composition & method & melting point [°C] \\
\hline
Mo2C (hexagonal) & experiment & 2500 \\
Tl2GeSe3 (congruent) & experiment & 437 \\
Li3ScBr6 (incongruent) & experiment & 574 \\
(KF)2(HF)5 & experiment & 64.3 \\
TeI (in SnI4 + TeI reaction product mixture) & experiment & 183 \\
Na4B2O5 & experiment & 625 \\
K2TeO3 & experiment & 465 \\
Sr (cubic) & experiment & 777 \\
MgTiO3 (R-3, ilmenite) & experiment & 1630 \\
Fe3Si & experiment & 1300 \\
MoCl5 & experiment & 184 \\
KN3 (tetragonal, in vacuum) & experiment & 350 \\